compound	Young's modulus (experimental) [GPa]
SiC (α, particulate in melt-infiltrated composite matrix)	405.9
Au (along [100])	41.187
W (bcc, 294 K)	414
Ni (polycrystal, electroformed, 99.8% pure)	193
SiO2 (amorphous, ordinary silica fibre)	73.1
Al2O3 (R-3c, corundum, along [10-11], 298 K)	335.7
Si3N4 (ceramic, commercial roll ceramic, FCT FSN 10, 298 K)	311
C (Fd-3m, diamond, from measured elastic constants, along [100])	1050
Mo (drawn wire)	324
AlN (1363 K)	310
Cu (derived from single-crystal elastic compliances, along [111])	191.1
MgO (ceramic, 298 K)	310